Reported measurements

Measurements on Mg2Nd4Ti3Si4O22 yield a monoclinic angle β of 100.91 °.